Task: give the experimental result for GaP (film, highest value in high-quality epitaxial layers, 298 K).
Answer: hole mobility 135 cm²/(V s)

Q: What hole mobility has been measured for GaP (F-43m, zincblende, carrier density below 1e15 cm-3, 300 K)?
A: 150 cm²/(V s).

Task: give the experimental result for Si (Fd-3m, diamond, purest material, drift, 300 K).
Answer: hole mobility 505 cm²/(V s)

Q: What hole mobility has been measured for PbSe (lightly doped, 300 K)?
A: 1400 cm²/(V s).

Task: give the experimental result for Cu2O (film, 3e+13 carriers per cm³, sputtered film annealed at 200 C for 10 h, Hall, 298 K).
Answer: hole mobility 18 cm²/(V s)

Q: What hole mobility has been measured for TiO1.5 (film, 5e+20 carriers per cm³, Hall, 298 K)?
A: 30 cm²/(V s).

Task: give the experimental result for InSb (intrinsic, 298 K).
Answer: hole mobility 600 cm²/(V s)

Q: What hole mobility has been measured for ZnO (film, 2e+18 carriers per cm³, p-type, N-doped)?
A: 1 cm²/(V s).

Q: What hole mobility has been measured for Sb2Te3 (rhombohedral)?
A: 275 cm²/(V s).

Task: give the experimental result for Al0.55Ga0.45Sb (p-type, 1e17 to 1e18 cm-3, 300 K).
Answer: hole mobility 264 cm²/(V s)

Q: What hole mobility has been measured for CdGeP2 (I-42d, chalcopyrite, 300 K)?
A: 25 cm²/(V s).

Task: give the experimental result for Ir3Si5 (film, 4e+17 carriers per cm³, p-type, polycrystalline film, Hall, 298 K).
Answer: hole mobility 2.4 cm²/(V s)

Task: give the experimental result for CdTe (highest experimental value, Hall, 77 K).
Answer: hole mobility 500 cm²/(V s)

Task: give the experimental result for Si (rounded to two digits, 298 K).
Answer: hole mobility 500 cm²/(V s)

Task: give the experimental result for ZnO (film, p-type, N-doped, MBE, Hall, 298 K).
Answer: hole mobility 2 cm²/(V s)

Q: What hole mobility has been measured for IrSb3 (polycrystal, 7.1e+18 carriers per cm³, skutterudite, p-type, 298 K)?
A: 1380 cm²/(V s).